PbTa2O6 (at 10 kHz, approximate, in the basal plane, 298 K) by measurement -> static permittivity 300
Ba3Zn0.9Co0.1NbTaO9 (ceramic, perovskite, microwave frequency, over 95.5% dense) by measurement -> static permittivity 38.95